As measured, Be3Al2Si6O18 (P6/mcc, beryl, calculated from X-ray cell) is found to have a density of 2.64 g/cm³.
Cd was studied experimentally, and its density equals 8.55 g/cm³.
LaBr3 (298 K) was studied experimentally, and its density equals 5.057 g/cm³.
Al2SiO5 (kyanite, natural, 0.30% Fe2O3) was studied experimentally, and its density equals 3.65 g/cm³.
As measured, Fe2(MoO4)3(H2O)8 (ferrimolybdite) is found to have a density of 3 g/cm³.
As measured, ZnFe2O4 (franklinite) is found to have a density of 5.21 g/cm³.
As measured, Mn3P is found to have a density of 6.7 g/cm³.
Ta2O5 (amorphous) was studied experimentally, and its density equals 7.3 g/cm³.